Experimental results

Li0.5Fe1.25Cr1.25O4 (spinel) | measured | Curie temperature 214 °C
Ni0.8Zn0.2Fe2O4 (ceramic, commercial ferrite, may contain minor other components) | measured | Curie temperature 460 °C
NiMn0.02Fe1.5Al0.5O4 (polycrystal) | measured | Curie temperature 375 °C
Tb | measured | Curie temperature -48 °C
Li0.51Zn0.2Ti0.2V0.01Fe2.08O4 (ceramic, spinel) | measured | Curie temperature 498 °C
SrFe12O19 (hexagonal ferrite) | measured | Curie temperature 450 °C
Fe0.737Si0.164Al0.099 | measured | Curie temperature 500 °C
Fe3O4 (magnetite, cubic) | measured | Curie temperature 578 °C
Fe (purified iron, 0.05% impurities) | measured | Curie temperature 770 °C
Fe (A2 magnetic transformation) | measured | Curie temperature 768 °C
Fe0.21Co0.59Ni0.20 (approximate value; nominal 20% Fe, 60% Co, 20% Ni by weight) | measured | Curie temperature 880 °C
Ba2Mn2Fe12O22 | measured | Curie temperature 287 °C
CrO2 (tetragonal) | measured | Curie temperature 114 °C
Fe79B16Si5 (amorphous) | measured | Curie temperature 405 °C
Ni1.5FeTi0.5O4 (approximate) | measured | Curie temperature 280 °C
Mg1.04Fe1.94V0.02O4 (Fd-3m, ceramic, spinel, quenched from 900 C) | measured | Curie temperature 283 °C
Ni0.994Co0.006Fe2O4 (ceramic) | measured | Curie temperature 590 °C
BaFe11.2Ni0.4Zr0.4O19 (powder, M-type hexaferrite, treated at 1070 C) | measured | Curie temperature 388 °C
FePt (ordered superlattice) | measured | Curie temperature 480 °C
Fe72.5Ga27.5 (Fm-3m, DO3, approximate) | measured | Curie temperature 450 °C
MnSb | measured | Curie temperature 330 °C
Y1.2Ca0.75Sm0.3Tm0.75Fe4.25Ge0.75O12 (Ia-3d, film, garnet) | measured | Curie temperature 224 °C
Co | measured | Curie temperature 1120 °C
Fe (alpha (bcc), 99.9+% purity) | measured | Curie temperature 768 °C
Fe3O4 (magnetite) | measured | Curie temperature 566 °C
Fe0.737Si0.166Al0.097 (sendust, 9.6 wt% Si, 5.4 wt% Al) | measured | Curie temperature 500 °C
Fe0.879Si0.121 (polycrystal, rapidly quenched, 6.5 wt% Si) | measured | Curie temperature 700 °C
Sm0.8Zr0.2(Fe0.75Co0.25)11.5Ti0.5 | measured | Curie temperature 528 °C
CaFe4O7 (ceramic, 0.8 mol% Y2O3 added) | measured | Curie temperature 108 °C
Fe0.799Ni0.009S (pyrrhotite, natural, shocked, vacancy-disordered) | measured | Curie temperature 357 °C
Y3Fe5O12 (polycrystal) | measured | Curie temperature 275 °C
Li0.5Fe1.5CrO4 (spinel) | measured | Curie temperature 315 °C